Laboratory data

Mo0.6Re0.4 (Im-3m, bcc, McMillan) by measurement -> electron–phonon coupling constant 0.86
Cd (from measured Tc with mu* = 0.13, McMillan) by measurement -> electron–phonon coupling constant 0.38